Experimental results

According to lab measurements, FeCo2O4 (spinel, 298 K) has a heat capacity of 34.27 cal/(mol K). In the laboratory, S (298 K) shows a heat capacity of 5.4 cal/(mol K). According to lab measurements, Fe (α (bcc), 298.16 K) has a heat capacity of 5.98 cal/(mol K). In the laboratory, MnS (green, 298 K) shows a heat capacity of 11.94 cal/(mol K). According to lab measurements, PrN (293 K) has a heat capacity of 11.522 cal/(mol K). According to lab measurements, SrWO4 (298 K) has a heat capacity of 31.413 cal/(mol K). In the laboratory, ZrB2 (298.15 K) shows a heat capacity of 11.53 cal/(mol K). According to lab measurements, Ca(OH)2 (constant value given for the range, 276 to 373 K) has a heat capacity of 21.4 cal/(mol K). In the laboratory, Zn (mean over 0-100 C, 273 to 373 K) shows a heat capacity of 6.11 cal/(mol K). According to lab measurements, P (red, V, 298 K) has a heat capacity of 5.07 cal/(mol K). According to lab measurements, W (mean between 0 and 100 C, 273 to 373 K) has a heat capacity of 6.26 cal/(mol K). According to lab measurements, Er (298 K) has a heat capacity of 6.712 cal/(mol K).